Bi₂O₂(BO₂(OH)) is a semiconductor. Its band gap is about 2.85 eV.

BiPd₂ has no band gap: it is a metal.